[experimental] Ca5(AsO4)3F (P63/m, at 589 nm, svabite, natural mineral, Harstig, minor P and OH, in the basal plane): refractive index = 1.7
[experimental] As2S3 (amorphous, at 1600 nm, glass): refractive index = 2.4